Reported measurements

| formula | superconducting temperature [K], measured |
|---|---|
| LuRh4B4 (Ccce, orthorhombic LuRh4B4 type) | 6.2 |